Reported measurements

Si (interstitial diffusion, intrinsic Si, for Mn, 287 to 363 K) by measurement -> activation energy of diffusion 0.72 eV